Measured properties

- HfC (ceramic): microindentation hardness (measured) 29.1 GPa
- YbB6 (load 1 N, 298 K): microindentation hardness (measured) 26.1 GPa
- Mo5SiB2 (T2, tetragonal D8): microindentation hardness (measured) 18.5 GPa
- Al8Mg5 (Fd-3m, 1 h loading time, 573 K): microindentation hardness (measured) 0.65 GPa
- BP (F-43m, sphalerite, 100 g load): microindentation hardness (measured) 32 GPa
- RhB1.1 (load 0.5 N, 298 K): microindentation hardness (measured) 11.9 GPa
- RhBe2: microindentation hardness (measured) 9.3 GPa
- Al2O3 (ceramic, corundum): microindentation hardness (measured) 28 GPa
- TaC (cubic face-centered): microindentation hardness (measured) 16 GPa
- HfC: microindentation hardness (measured) 29 GPa
- TiB (298 K): microindentation hardness (measured) 22.7 GPa
- InAs: microindentation hardness (measured) 3.3 GPa